Measured properties

As measured, BeO (1073 K) is found to have a linear thermal expansion coefficient of 8.4 10⁻⁶/K.
As measured, TiO1.97 (tetragonal, oxygen-deficient, along c) is found to have a linear thermal expansion coefficient of 10 10⁻⁶/K.
Cu (polycrystal, commercial sheet metal) was studied experimentally, and its linear thermal expansion coefficient equals 17 10⁻⁶/K.
As measured, Al2O3 (R-3c, ceramic, α, dense ceramic, probably mean from room temperature, 1973 K) is found to have a linear thermal expansion coefficient of 9.1 10⁻⁶/K.
HgS (cinnabar, in the basal plane, 313 K) was studied experimentally, and its linear thermal expansion coefficient equals 18 10⁻⁶/K.
As measured, BeAl2O4 (chrysoberyl, along acute bisector of optic axes, 313 K) is found to have a linear thermal expansion coefficient of 5.2 10⁻⁶/K.
Mn (298 K) was studied experimentally, and its linear thermal expansion coefficient equals 22 10⁻⁶/K.
U (polycrystal, 500 K) was studied experimentally, and its linear thermal expansion coefficient equals 17 10⁻⁶/K.
Cr2B (300 to 1300 K) was studied experimentally, and its linear thermal expansion coefficient equals 14 10⁻⁶/K.
As measured, Nb (Im-3m, bcc, 298 K) is found to have a linear thermal expansion coefficient of 7.3 10⁻⁶/K.
U (α, along a, 500 K) was studied experimentally, and its linear thermal expansion coefficient equals 28 10⁻⁶/K.
TaB2 (along a, 1273 to 2573 K) was studied experimentally, and its linear thermal expansion coefficient equals 7.8 10⁻⁶/K.